Values from experiment

## LiNi0.5Mn1.5O4 (powder, disordered spinel, 2p3/2, Mn3+ component, made at 800 C with microwave, for Mn)
Measured results
core-level binding energy: 641.9 eV

## LiCl (3s, for Cl)
Measured results
core-level binding energy: 17.5 eV

## Tb (3d5/2, for Tb)
Measured results
core-level binding energy: 1241.1 eV

## WS2 (powder, W 4f5/2, C 1s at 284.6 eV, for W)
Measured results
core-level binding energy: 34.5 eV

## SiO2 (O 1s, charge referenced to adventitious C 1s at 284.6 eV, for O)
Measured results
core-level binding energy: 532.8 eV

## S (L1 (2s), for S)
Measured results
core-level binding energy: 229 eV

## CuInS2 (film, 2p, In-rich film, for S)
Measured results
core-level binding energy: 162.7 eV

## Tl2WO4 (4f7/2, for Tl)
Measured results
core-level binding energy: 121.4 eV

## PbO (film, 4f7/2, oxide component of 1.8 ML film on Au, argon sputtered, O/Pb 0.9, for Pb)
Measured results
core-level binding energy: 138.1 eV

## CuInS2 (film, 2p, etched film, for S)
Measured results
core-level binding energy: 161.3 eV

## AlN (1s, for N)
Measured results
core-level binding energy: 396.7 eV

## K3Al(OH)6Mo6O18(H2O)7 (2p, relative to C 1s = 285 eV, sample preheated to 100 C in spectrometer, may be partly dehydrated, for Al)
Measured results
core-level binding energy: 74.8 eV

## H3BO3 (B 1s, for B)
Measured results
core-level binding energy: 194.3 eV

## Cu (2p3/2, calibration reference value, for Cu)
Measured results
core-level binding energy: 932.4 eV

## K2PtF6 (Pt 4f7/2, for Pt)
Measured results
core-level binding energy: 77.8 eV

## C84 (fullerene solid, 1s, for C)
Measured results
core-level binding energy: 284.6 eV

## K2PtCl6 (4f7/2, for Pt)
Measured results
core-level binding energy: 76.8 eV

## C3N4 (powder, graphitic, N 1s, tertiary N-(C)3, adventitious C at 284.6 eV, for N, 298 K)
Measured results
core-level binding energy: 399.9 eV

## S (S 2p3/2, sulfur in microporous carbon cathode, for S)
Measured results
core-level binding energy: 164 eV

## BN (1s, for N)
Measured results
core-level binding energy: 398.2 eV

## CrP (Pnma, MnP type, 2p3/2, for P)
Measured results
core-level binding energy: 129.1 eV

## MoS2 (P63/mmc, film, 2H, Mo 3d3/2, Mo4+, for Mo)
Measured results
core-level binding energy: 233 eV

## Fe2O3 (Fe 3p, for Fe)
Measured results
core-level binding energy: 54.7 eV

## CuS (2p3/2, for Cu)
Measured results
core-level binding energy: 932 eV